Values from experiment

MnO (rock-salt) by measurement -> Néel temperature 118 K
Fe0.896O by measurement -> Néel temperature 209 K
Ag2NiO2 by measurement -> Néel temperature 56 K
FeO (susceptibility maximum; probably not exactly stoichiometric) by measurement -> Néel temperature 198 K
GdFeO3 (orthoferrite, canted antiferromagnet, printed as Tc) by measurement -> Néel temperature 663 K
Cr0.938Al0.062 by measurement -> Néel temperature 440 K
MnCl2 (upper of two magnetic transitions) by measurement -> Néel temperature 1.96 K
CeRh0.25Pd0.75Sn by measurement -> Néel temperature 3 K
NdSe by measurement -> Néel temperature 14 K
Bi1.98Ho0.02Fe4O9 (Pbam, polycrystal, broad shoulder, weak ferromagnetism coexists) by measurement -> Néel temperature 253 K
YbMnO3 (P63cm, hexagonal) by measurement -> Néel temperature 87 K
TlMnCl3 by measurement -> Néel temperature 115 K
UPt3 (small-moment order) by measurement -> Néel temperature 5 K
Sr2MnWO6 (B-site ordered perovskite) by measurement -> Néel temperature 13 K
K2FeCl5(H2O) by measurement -> Néel temperature 14 K
USb (NaCl type) by measurement -> Néel temperature 241 K